Laboratory data

As measured, Pr (approximate value) is found to have a Debye temperature of 141 K.
Ga (orthorhombic (α), 0 K) was studied experimentally, and its Debye temperature equals 317 K.
SiC (P63mc, α, hexagonal, polytype uncertain) was studied experimentally, and its Debye temperature equals 1200 K.
As measured, NbN0.908 (prepared by powder nitridation, calorimetric) is found to have a Debye temperature of 307 K.
Pb (Fm-3m, fcc, from specific heat between θ/2 and θ, calorimetric) was studied experimentally, and its Debye temperature equals 88 K.
Be (from data between one third of the Debye temperature and the Debye temperature, resistivity) was studied experimentally, and its Debye temperature equals 1240 K.
YBa2Cu3O7 (from T^3 term at 6-12 K; oxygen-deficient, O7-δ, calorimetric) was studied experimentally, and its Debye temperature equals 383 K.
RbCl (from low-temperature T^3 heat capacity, calorimetric) was studied experimentally, and its Debye temperature equals 165 K.
As measured, Ge is found to have a Debye temperature of 378 K.
As measured, Nb2AsC (211 MAX phase, calorimetric) is found to have a Debye temperature of 520 K.
Al was studied experimentally, and its Debye temperature equals 423 K.
InP (F-43m, zinc blende, elastic) was studied experimentally, and its Debye temperature equals 303 K.